Experiments find that TlGaS2 (low temperature, exciton peak plus estimated exciton binding energy, optical absorption edge analysis) has a smallest direct gap of 2.6 eV.

Experiments find that AlAs has a smallest direct gap of 3.0 eV.

Experiment gives C (Fd-3m, diamond, approximate, optical spectrum threshold) a smallest direct gap of 7.0 eV.

Experiments find that PbS (Fm-3m, rocksalt, direct, 300 K) has a smallest direct gap of 0.4 eV.

Experiment gives GaSe (P-6m2, ε, magneto-optical absorption, 4.2 K) a smallest direct gap of 2.1 eV.

Experiment gives AlSb (at zone centre, 0 K) a smallest direct gap of 2.3 eV.

Experiment gives AlP (F-43m, zincblende, 298 K) a smallest direct gap of 3.6 eV.

Experiment gives Al0.532In0.468P (lattice-matched to GaAs, 298 K) a smallest direct gap of 2.5 eV.

Experiments find that BaSnO3 (film, heteroepitaxial film) has a smallest direct gap of 3.6 eV.

Experiments find that Si (Gamma25' to Gamma15 transition) has a smallest direct gap of 3.2 eV.

Experiment gives GaP a smallest direct gap of 2.8 eV.

Experiment gives Ga2O3 (β) a smallest direct gap of 4.8 eV.

Experiments find that Si (approximate, Γ'25-Γ15 transition, bulk silicon) has a smallest direct gap of 3.4 eV.

Experiment gives SnS2 (P-3m1, CdI2 type, forbidden direct transitions, optical absorption) a smallest direct gap of 2.9 eV.

Experiments find that SnSe2 (P-3m1, CdI2 type, forbidden direct transitions, optical absorption edge, 300 K) has a smallest direct gap of 1.6 eV.

Experiment gives AlAs (F-43m, zincblende, 298 K) a smallest direct gap of 3.1 eV.

Experiment gives GaP (300 K) a smallest direct gap of 2.8 eV.

Experiments find that Si (4 K) has a smallest direct gap of 3.4 eV.

Experiments find that SrSe (Fm-3m, NaCl type, direct gap at X point, 2 K) has a smallest direct gap of 4.5 eV.

Experiment gives Al0.53Ga0.47As (film, band-edge photoluminescence peak energy, composition by AES, photoluminescence, 296 K) a smallest direct gap of 2.1 eV.

Experiments find that CdGa2Se4 (I-4, photoconductivity) has a smallest direct gap of 2.5 eV.